- LaF3(H2O) (298 K): formation enthalpy (measured) -1990 kJ/mol